## GeBi2Te4 (trigonal, incongruent)
Experimental results
melting point: 581 °C

## ICl
Experimental results
melting point: 27.3 °C

## S (rhombic, metastable, rapid heating, solid-liquid-vapour triple point)
Experimental results
melting point: 112.8 °C

## Pt0.95Au0.05 (5 wt% Au)
Experimental results
melting point: 1755 °C

## Cr7C3
Experimental results
melting point: 1810 °C

## Se (gray)
Experimental results
melting point: 217 °C

## CaFeSiO4 (olivine, in equilibrium with metallic iron)
Experimental results
melting point: 1230 °C

## Cu3SbS4 (famatinite)
Experimental results
melting point: 627 °C

## Zn (commercial purity)
Experimental results
melting point: 418 °C

## WTe2 (orthorhombic)
Experimental results
melting point: 1020 °C

## Bi2O3 (orthorhombic)
Experimental results
melting point: 820 °C

## La2S3 (cubic)
Experimental results
melting point: 2110 °C

## Cs2SnAs2Se9 (monoclinic, congruent, approximate)
Experimental results
melting point: 258 °C

## RbU2(PO4)3 (NZP type (β), rhombohedral)
Experimental results
melting point: 1400 °C

## VN (approximate)
Experimental results
melting point: 2300 °C

## NiSi
Experimental results
melting point: 1000 °C

## PuC (incongruent (peritectic))
Experimental results
melting point: 1660 °C

## GdS
Experimental results
melting point: 2020 °C

## Nb4Si (approximate)
Experimental results
melting point: 1949 °C

## PtF5
Experimental results
melting point: 80 °C

## Co (rounded to nearest 10 C)
Experimental results
melting point: 1500 °C

## TiBr4
Experimental results
melting point: 38.2 °C

## As (under pressure, sublimes at 610 C at ambient)
Experimental results
melting point: 817 °C

## Sb2O3 (valentinite)
Experimental results
melting point: 655 °C

## Ge2Sb2Te5
Experimental results
melting point: 610 °C

## ZrB2 (approximate)
Experimental results
melting point: 3200 °C

## Na2SiO3
Experimental results
melting point: 1080 °C

## LuCl3
Experimental results
melting point: 904 °C

## Sr(ReO4)2
Experimental results
melting point: 884 °C

## ZrBr4 (sublimes at 1 atm)
Experimental results
melting point: 450 °C

## KNO3 (trigonal)
Experimental results
melting point: 334 °C

## N2H4(H3PO3)2
Experimental results
melting point: 82 °C